E_g(PbGa₂S₄) = 2.38 eV. Another example is Rb₄GeP₄S₁₂, with a bandgap of around 3.0 eV. For Ga₄SnS₇, E_g = 3.1 eV. The valence and conduction bands of InS are separated by 1.9 eV.